Measured properties

compound & method & Seebeck coefficient [μV/K] \\
\hline
Fe (polycrystal, bcc, approximate maximum, 200 K) & experiment & 18 \\
Ge0.3Si0.7 (1.8e+20 carriers per cm³, p-type, B-doped, 973 K) & experiment & 244 \\
Au (173 K) & experiment & 1 \\
Co2B (290 K) & experiment & -27 \\
Cr (bcc, before annealing, phonon-drag maximum, 40 K) & experiment & 6.3 \\
YbPd2Si2 (I4/mmm, ThCr2Si2 type, approximate value, 298 K) & experiment & -18 \\
Hf (orientation average, 273 K) & experiment & 5.3 \\
Pt (373 K) & experiment & -7.3 \\